Trinickel silicide is a metal, with no band gap. How wide is the band gap in neon? It's about 21.58 eV.